Experimental results

| composition | vacancy migration energy [eV], lab-measured |
|---|---|
| KCl (for K) | 0.76 |